Experimental results

Q: What melting point has been measured for W2C (approximate)?
A: 2800 °C.

Q: What melting point has been measured for LaCrO3 (perovskite, approximate)?
A: 2510 °C.